Measured properties

formula, source, Young's modulus [GPa]
Gd, measured, 55
"Pb(Zn0.3333Nb0.6667)0.91Ti0.09O3 (constant field, poled plate with giant k31)", measured, 8.9
"HfNbTiVZr (Im-3m, bcc, nearly single-phase bcc alloy)", measured, 128
W (1273 K), measured, 355
"MgAl2O4 (Fd-3m, ceramic, spinel, 673 K)", measured, 238
"TiB2 (ceramic, approximate value, monolithic, hot pressed at 1800 C, Poisson's ratio 0.2 assumed)", measured, 500
"Si3N4 (polycrystal, typical average value, 298 K)", measured, 304
"Cu (polycrystal, drawn, 298 K)", measured, 122